composition	bond length (measured) [Å]
SiO2 (tetrahedral network, for Si-O)	1.62
KTeF5 (Pbcm, for K-F)	2.67
NaVS2 (for V-S)	2.44
SrZrO3 (CaTiO3 type, 12-coordinate Sr, for Sr-O)	2.89
Nd2S3 (Th3P4 type, for Nd-S)	2.942
FeSbS (P21/c, arsenopyrite type, shortest of three Fe-S bonds, for Fe-S)	2.221
Rh2O3 (R-3c, corundum type, for Rh-O)	2.01
GdN (Fm-3m, rocksalt, for Gd-N)	2.4995
KBr (for K-Br, 0 K)	3.273
ThS2 (Pnma, PbCl2 type, average over nine S neighbours, for Th-S)	2.95
KClO3 (mean of 9 K-O, for K-O)	2.91
CrCl2 (equatorial, Jahn-Teller elongated octahedron, for Cr-Cl)	2.4
Al2Si4O10(OH)2 (pyrophyllite, mean over the six bonds of the octahedral site, for Al-O)	1.912
N2H5ClO4 (C2/c, to O(3) site, for Cl-O)	1.435
K2MoO(O2)F4(H2O) (peroxo group, for O-O)	1.44
KCoF3 (perovskite, for Co-F)	2.04